By experiment, one obtains for GaP an electron mobility of 200 cm²/(V s).
Measurements on GaN (film, 1e+18 carriers per cm³, Si-doped MBE epilayer, 298 K) yield an electron mobility of 220 cm²/(V s).